Reported measurements

According to lab measurements, Tm (for Tm, 156 K) has a quadrupole splitting of 9 mm/s.